Reported measurements

- SrMnO3 (G-type, insulator): magnetic order (experimental) antiferromagnetic
- Fe2O3 (with weak ferromagnetism): magnetic order (experimental) antiferromagnetic
- NiNb3S6: magnetic order (experimental) antiferromagnetic
- Tm (unequal numbers of up and down spin layers): magnetic order (experimental) ferrimagnetic
- DyCo2Fe2B: magnetic order (experimental) ferrimagnetic
- Dy2TiMnO7 (Fd-3m, cubic pyrochlore): magnetic order (experimental) ferromagnetic
- Eu (Im-3m, helical structure): magnetic order (experimental) antiferromagnetic
- BaCo2Si2O7 (C2/c, canted, weak ferromagnetic moment): magnetic order (experimental) antiferromagnetic
- UNiGa (ZrNiAl type): magnetic order (experimental) antiferromagnetic
- NdFeO3 (Pnma, orthorhombic perovskite, Fe sublattice, canted with weak ferromagnetism): magnetic order (experimental) antiferromagnetic
- LaSrCoO3H0.7 (powder, orthorhombic layered perovskite): magnetic order (experimental) antiferromagnetic
- UPt: magnetic order (experimental) ferromagnetic